Experimental results

When Ge2Sb2Te5 (film, crystalline phase) is measured, the thermal conductivity is 0.5 W/(m K).

Researchers measured Pt (room temperature or 0-100 C mean) and found that its thermal conductivity is 69.5 W/(m K).

When Ni (fcc, 773 K) is measured, the thermal conductivity is 62 W/(m K).

When Rh (Fm-3m, fcc, 273 K) is measured, the thermal conductivity is 153 W/(m K).

Researchers measured Be3Al2Si6O18 (beryl, natural aquamarine, along c, 366 K) and found that its thermal conductivity is 5.45 W/(m K).

When Cu (100 K) is measured, the thermal conductivity is 483 W/(m K).

When CaCO3 (Pnma, aragonite) is measured, the thermal conductivity is 2.23 W/(m K).

Researchers measured Sn (β, 300 K) and found that its thermal conductivity is 66.6 W/(m K).

Researchers measured C (diamond, 300 K) and found that its thermal conductivity is 1000 W/(m K).

When BeO (ceramic, refractory beryllia, 1473.2 K) is measured, the thermal conductivity is 22 W/(m K).

Researchers measured TiO2 (ceramic, 3-7% porosity, 373 K) and found that its thermal conductivity is 6.3 W/(m K).

Researchers measured SiC (ceramic, pressureless sintered, 3.00-3.12 g/cm3) and found that its thermal conductivity is 92.11 W/(m K).

Researchers measured Mg (hcp, 293 K) and found that its thermal conductivity is 155 W/(m K).

Researchers measured Gd (polycrystal, 80 K) and found that its thermal conductivity is 15 W/(m K).

When MgO (ceramic, brick, density 3.50 g/cm3, not fully dense, 873 K) is measured, the thermal conductivity is 11.63 W/(m K).

When BeO (ceramic, 99.5% pure, dense ceramic, 298 K) is measured, the thermal conductivity is 230 W/(m K).

Researchers measured SiC (ceramic, α, sintered, 473 K) and found that its thermal conductivity is 102.6 W/(m K).

Researchers measured CoSb3 (Im-3, 4.4e+18 carriers per cm³, skutterudite, total, 298 K) and found that its thermal conductivity is 11.8 W/(m K).

Researchers measured CaCO3 (density 2700 kg/m3, 423.2 K) and found that its thermal conductivity is 2.673 W/(m K).

When Al2O3 (ceramic, cofired substrate with SiO2-MgO-CaO additive) is measured, the thermal conductivity is 18 W/(m K).

When TiN0.83 (1273 K) is measured, the thermal conductivity is 25.1 W/(m K).

When Au (Fm-3m, fcc, 298 K) is measured, the thermal conductivity is 315 W/(m K).

When TiC (polycrystal, influenced by direct radiation transmission, 1773 K) is measured, the thermal conductivity is 45 W/(m K).

Researchers measured NaI (Fm-3m, rocksalt, 100 K) and found that its thermal conductivity is 4.7 W/(m K).

Researchers measured Bi (polycrystal, electrolytic, cast, 196 K) and found that its thermal conductivity is 10.8 W/(m K).

When Cu2Ni0.1Sn0.9S3 (lattice part, sample with introduced dislocations, 723 K) is measured, the thermal conductivity is 0.41 W/(m K).

When BeO (ceramic, sintered, 1273 K) is measured, the thermal conductivity is 20 W/(m K).

When PbBi2S4 (galenobismutite, lattice part, 800 K) is measured, the thermal conductivity is 0.4 W/(m K).

Researchers measured Au (173 K) and found that its thermal conductivity is 324 W/(m K).

Researchers measured W (273 K) and found that its thermal conductivity is 170 W/(m K).

Researchers measured SiC and found that its thermal conductivity is 75.31 W/(m K).

When AlN (ceramic, high-conductivity ceramic substrate) is measured, the thermal conductivity is 260 W/(m K).